Measurements on TaB2 (hexagonal) yield a unit cell of c = 3.249 Å.
By experiment, one obtains for Co (cubic) a unit cell of a = 3.561 Å.
By experiment, one obtains for Gd3(BO3)2F3 (powder, synthesised at ambient pressure) a unit cell of a = 12.534 Å, b = 6.237 Å, c = 8.36 Å.
By experiment, one obtains for In (face-centred tetragonal, face-centred tetragonal cell) a unit cell of a = 4.594 Å.
By experiment, one obtains for Be(OH)2 (behoite, β) a unit cell of a = 4.62 Å, b = 7.039 Å, c = 4.535 Å.
Measurements on La0.9Sr0.1FeO3 (powder, orthorhombic perovskite) yield a unit cell of a = 5.552 Å, b = 7.844 Å, c = 5.551 Å.
Measurements on NiFe0.5Cr1.5O4 (spinel) yield a unit cell of a = 8.31 Å.
Measurements on Al7N5O3 (21R) yield a unit cell of c = 57.216 Å.
By experiment, one obtains for LiGaGe2Se6 (orthorhombic, 93 K) a unit cell of a = 12.501 Å, b = 23.683 Å, c = 7.12 Å.
By experiment, one obtains for Ti2O3 a unit cell of a = 5.15 Å.
By experiment, one obtains for SrSnO3 (orthorhombic perovskite, Pbnm setting, twinned crystal) a unit cell of a = 5.707 Å, b = 5.707 Å, c = 8.064 Å.
By experiment, one obtains for K4Ca(Mo7O24)(H2O)7 a unit cell of a = 15.35 Å, b = 18.6 Å, c = 10.2 Å.